Reported measurements

Q: What heat capacity has been measured for Mg (hcp, 293 K)?
A: 25.23 J/(mol K).

Task: give the experimental result for Co (P63/mmc, hcp, 293 K).
Answer: heat capacity 25.1 J/(mol K)